Researchers measured CuCl2 (polycrystal, monoclinic, 298 K) and found that its thermal conductivity is 5.4 W/(m K).

When Ni (polycrystal, fcc, 99.97% min purity commercial nickel, 1144 K) is measured, the thermal conductivity is 70 W/(m K).

Researchers measured KH2PO4 (tetragonal, in the basal plane, 300 K) and found that its thermal conductivity is 1.42 W/(m K).

Researchers measured Bi2Te3 (film, in film plane, total, 1000 nm thick MBE film, 298 K) and found that its thermal conductivity is 1.87 W/(m K).

Researchers measured Gd (along c, 298 K) and found that its thermal conductivity is 10.7 W/(m K).

When Te (bulk, along chains, approximate, along c, 300 K) is measured, the thermal conductivity is 3 W/(m K).

When CdSe (hexagonal, point group 6mm, along c, 293 K) is measured, the thermal conductivity is 6.9 W/(m K).

When Zn (103 K) is measured, the thermal conductivity is 124 W/(m K).

When Al2O3 (sapphire, 600 K) is measured, the thermal conductivity is 19 W/(m K).

Researchers measured Si (cubic, 298 K) and found that its thermal conductivity is 142 W/(m K).

When Be (293 K) is measured, the thermal conductivity is 219 W/(m K).

Researchers measured Rh (solid at melting point, 2237 K) and found that its thermal conductivity is 110 W/(m K).

When La (total, at twice the Debye temperature) is measured, the thermal conductivity is 15 W/(m K).

Researchers measured Ag (Fm-3m, fcc) and found that its thermal conductivity is 410.3 W/(m K).

When C (ceramic, graphite, corrected to zero porosity, 873 K) is measured, the thermal conductivity is 92.22 W/(m K).

Researchers measured FeSi (293 K) and found that its thermal conductivity is 10.1 W/(m K).

Researchers measured MoS2 (film, 4 layers, exfoliated, in the basal plane, 300 K) and found that its thermal conductivity is 34 W/(m K).

When Si3N4 (ceramic, bearing ball material) is measured, the thermal conductivity is 32 W/(m K).

When BeO (polycrystal, pure, hot pressed, 422 K) is measured, the thermal conductivity is 159 W/(m K).

When Cu (rounded value) is measured, the thermal conductivity is 400 W/(m K).

When S (rhombic, 294 K) is measured, the thermal conductivity is 0.277 W/(m K).

Researchers measured Cs (purest specimen, impurity-sensitive, 4.2 K) and found that its thermal conductivity is 110 W/(m K).

When KCl is measured, the thermal conductivity is 6.5 W/(m K).

Researchers measured CdCr2Se4 (Fd-3m, polycrystal, spinel, hot-pressed, over 90% dense, 298 K) and found that its thermal conductivity is 3 W/(m K).

When C (Fd-3m, diamond) is measured, the thermal conductivity is 1361.6 W/(m K).

When Ni (273 to 373 K) is measured, the thermal conductivity is 87.9 W/(m K).

Researchers measured Al2TiO5 (ceramic, sintered ceramic, not fully dense, bulk density 3.32 g/cm3, 1073 K) and found that its thermal conductivity is 0.86 W/(m K).

When SiC is measured, the thermal conductivity is 250 W/(m K).

Researchers measured Tl (83 K) and found that its thermal conductivity is 62.802 W/(m K).

Researchers measured Tl (473 K) and found that its thermal conductivity is 45 W/(m K).

When GaN (HVPE bulk grown on ammonothermal GaN, substrate removed, dislocation density about 1e4 cm-2, 298 K) is measured, the thermal conductivity is 279 W/(m K).

Researchers measured BeAl2O4 (alexandrite (chrysoberyl), Cr-doped) and found that its thermal conductivity is 23 W/(m K).